[experimental] Al (99.999% purity): heat of fusion = 10.7 kJ/mol
[experimental] B2O3 (723 K): heat of fusion = 23.01 kJ/mol
[experimental] KNa2: heat of fusion = 8.7 kJ/mol
[experimental] Na2O: heat of fusion = 48 kJ/mol
[experimental] Tl2O3: heat of fusion = 51.9 kJ/mol
[experimental] YbCl3: heat of fusion = 38 kJ/mol
[experimental] NpF6: heat of fusion = 17.5 kJ/mol
[experimental] K (Im-3m, bcc): heat of fusion = 2.323 kJ/mol
[experimental] S: heat of fusion = 1.713 kJ/mol
[experimental] CrSi2: heat of fusion = 127.5 kJ/mol
[experimental] FeS (troilite): heat of fusion = 31.46 kJ/mol
[experimental] BaI2: heat of fusion = 28.4 kJ/mol
[experimental] ZnSe (given as heat of crystallization): heat of fusion = 52 kJ/mol
[experimental] CaO (enthalpy term of linear free energy of melting): heat of fusion = 79.5 kJ/mol
[experimental] MgSO4: heat of fusion = 14.65 kJ/mol
[experimental] NaF: heat of fusion = 33 kJ/mol
[experimental] As2O3 (monoclinic): heat of fusion = 18.4 kJ/mol
[experimental] Si: heat of fusion = 50.71 kJ/mol
[experimental] AuSn: heat of fusion = 25.6 kJ/mol
[experimental] K2S2O7: heat of fusion = 21.2 kJ/mol
[experimental] Rb: heat of fusion = 2.34 kJ/mol
[experimental] NH4NO3 (solid): heat of fusion = 6.4 kJ/mol
[experimental] SnI2: heat of fusion = 18 kJ/mol
[experimental] Tl2Ge2S5: heat of fusion = 53.2 kJ/mol
[experimental] NbBr5: heat of fusion = 24.02 kJ/mol
[experimental] CaBr2 (Pnnm): heat of fusion = 29.08 kJ/mol
[experimental] NH4NO3 (Pm-3m, G0_8 cubic): heat of fusion = 6.4 kJ/mol
[experimental] Se: heat of fusion = 6.511 kJ/mol
[experimental] TbI3: heat of fusion = 57.4 kJ/mol
[experimental] Pb: heat of fusion = 4.799 kJ/mol
[experimental] LiH (average from binary systems): heat of fusion = 21.32 kJ/mol
[experimental] Na2Ti2O5: heat of fusion = 112.3 kJ/mol